As measured, Fe2O3 (R-3c, hematite) is found to have an elastic constant C66 of 94 GPa. PbMoO4 was studied experimentally, and its elastic constant C66 equals 34 GPa. KH2AsO4 was studied experimentally, and its elastic constant C66 equals 6.6 GPa. Mg2SiO4 (forsterite) was studied experimentally, and its elastic constant C66 equals 81 GPa. As measured, Sn (white, 288 K) is found to have an elastic constant C66 of 23 GPa. LiTaO3 was studied experimentally, and its elastic constant C66 equals 98 GPa. KH2AsO4 (I-42d, tetragonal, 293 K) was studied experimentally, and its elastic constant C66 equals 6.6 GPa. Ca5(PO4)3F (P63/m, fluorapatite) was studied experimentally, and its elastic constant C66 equals 50 GPa. Pb(Mg0.2333Nb0.4667Ti0.3)O3 was studied experimentally, and its elastic constant C66 equals 29 GPa. As measured, Co is found to have an elastic constant C66 of 71 GPa. As measured, YbAgGe (P-62m, hexagonal, zero field, 4.2 K) is found to have an elastic constant C66 of 25 GPa. As measured, CaMoO4 (293 K) is found to have an elastic constant C66 of 46 GPa.